{"formula": "Cu (native copper)", "source": "experimental", "density [g/cm³]": 8.8}
{"formula": "Cs7Fe7O2(AsO4)8 (P21/c)", "source": "experimental", "density [g/cm³]": 4.298}
{"formula": "Al2O3 (R-3c, corundum, rounded specific gravity of mineral)", "source": "experimental", "density [g/cm³]": 4}
{"formula": "Zn", "source": "experimental", "density [g/cm³]": 7.136}
{"formula": "CO (solid, corrected to 0 K, 0 K)", "source": "experimental", "density [g/cm³]": 1.05}
{"formula": "GaK(SO4)2(H2O)12 (Pa-3, alum)", "source": "experimental", "density [g/cm³]": 1.895}
{"formula": "Pb(OH)Cl (laurionite, synthetic, specific gravity, 288 K)", "source": "experimental", "density [g/cm³]": 6.241}
{"formula": "Pb (rounded to integer)", "source": "experimental", "density [g/cm³]": 11}
{"formula": "Mg2B2O5 (suanite)", "source": "experimental", "density [g/cm³]": 2.91}
{"formula": "Sr(La0.5Ta0.5)O3 (perovskite-type)", "source": "experimental", "density [g/cm³]": 6.939}
{"formula": "LuAlO3 (perovskite, Ce-doped)", "source": "experimental", "density [g/cm³]": 8.4}
{"formula": "TaFeTe4 (C2/m, α, 95 K)", "source": "experimental", "density [g/cm³]": 8.461}